formula, source, activation energy of diffusion [kcal/mol]
"Co0.56Ga0.44 (polycrystal, for Co)", experimental, 66.92